Reported measurements

When YBa2Cu3O6.35 (powder, at low temperatures, for Cu) is measured, the ordered moment is 0.4 μB.
When CrN (NaCl type, low temperature, for Cr) is measured, the ordered moment is 2.4 μB.
When CeAl2Ga2 (for Ce) is measured, the ordered moment is 1.2 μB.
Researchers measured Ho2Fe14BH3.1 (4g site, R12, for Ho, 20 K) and found that its ordered moment is 9.6 μB.
When YBa2Cu3O6.38 (plane Cu2 site, saturation value, for Cu, in the basal plane) is measured, the ordered moment is 0.28 μB.
When Fe3Al (Fe_I site with eight Fe neighbours, ordered compound, for Fe) is measured, the ordered moment is 2.2 μB.
When CeC2 (I4/mmm, tetragonal, for Ce, 4.2 K) is measured, the ordered moment is 1.7 μB.
Researchers measured UGa3 (Pm-3m, AuCu3 type, for U) and found that its ordered moment is 0.8 μB.
Researchers measured Mn4N (perovskite type, Mn(e) site, antiparallel to Mn(f), for Mn) and found that its ordered moment is 3.9 μB.
Researchers measured Pd3Mn (for Mn) and found that its ordered moment is 4 μB.
Researchers measured FeOOH (Pnma, goethite, for Fe) and found that its ordered moment is 3.8 μB.
Researchers measured URu2Si2 (I4/mmm, ThCr2Si2 type, for U) and found that its ordered moment is 0.03 μB.
Researchers measured Er3Ga5O12 (Ia-3d, garnet, for Er) and found that its ordered moment is 5.9 μB.
Researchers measured ZnCMn3 (cubic, ferromagnetic cubic phase, between 233 K and 380 K, for Mn) and found that its ordered moment is 1.6 μB.
When CuFeO2 (delafosite, for Fe) is measured, the ordered moment is 4.4 μB.
Researchers measured NiFe2O4 (Fd-3m, inverse spinel, tetrahedral A site, for Fe) and found that its ordered moment is 4.9 μB.